Experimental results

Researchers measured CaTaO2N (powder, perovskite, diffuse reflectance onset, 298 K) and found that its optical gap is 2.4 eV.

Researchers measured CuInSe2 (film, approximate, front region of as-selenized two-phase absorber film, quantum efficiency edge) and found that its optical gap is 1.0 eV.

Researchers measured InSe (n-type, photoresponse edge of electrode coated with CuISe3, photocurrent spectral cut-off) and found that its optical gap is 1.27 eV.

Researchers measured NiO (mostly optical gaps, may exceed electronic gap) and found that its optical gap is 4.2 eV.

When Zn0.9Fe0.1O (10% Fe-doped ZnO, sol-gel) is measured, the optical gap is 2.83 eV.

When AgBiS2 (film, formed by heating Ag2S on Bi2S3 at 300-400 C in nitrogen) is measured, the optical gap is 0.95 eV.

Researchers measured Zn0.99Cu0.01O (film, nominal 1% Cu, nanorod film, Tauc plot, 298 K) and found that its optical gap is 2.96 eV.

Researchers measured In2O3 (film, undoped, sol-gel film) and found that its optical gap is 3.75 eV.